Experimental results

- SiC (ceramic, 6H, hot pressed, 1 kg load, 92% 6H with minor polytypes): Vickers hardness (lab-measured) 22.5 GPa